Experiments find that As2O3 (monoclinic, 298 K) has a formation enthalpy of -653 kJ/mol.
Experiments find that EuF3 (orthorhombic) has a formation enthalpy of -1620 kJ/mol.
Experiment gives ThC2 (monoclinic, 298 K) a formation enthalpy of -132 kJ/mol.
Experiments find that NbN (ε, hexagonal) has a formation enthalpy of -234 kJ/mol.
Experiments find that LuC2 (298 K) has a formation enthalpy of -117 kJ/mol.
Experiment gives (NH4)2Cr2O7 (298 K) a formation enthalpy of -1810 kJ/mol.
Experiments find that KPO3 (monoclinic) has a formation enthalpy of -1250 kJ/mol.
Experiments find that SrCl2(H2O)2 (298 K) has a formation enthalpy of -1440 kJ/mol.
Experiments find that Zn3As2 (P42/nmc) has a formation enthalpy of -136 kJ/mol.
Experiment gives AlAs a formation enthalpy of -120 kJ/mol.
Experiment gives RbBr (cubic, 298 K) a formation enthalpy of -395 kJ/mol.
Experiments find that Gd(NO3)3(H2O)6 (hexahydrate) has a formation enthalpy of -3060 kJ/mol.
Experiment gives TaSi2 (298 K) a formation enthalpy of -119 kJ/mol.
Experiments find that BN (298 K) has a formation enthalpy of -254 kJ/mol.
Experiment gives N2H4(HCl) (solid) a formation enthalpy of -197 kJ/mol.
Experiment gives Sr2SiO4 (monoclinic) a formation enthalpy of -2330 kJ/mol.